Values from experiment

TaC (cubic) by measurement -> Poisson's ratio 0.24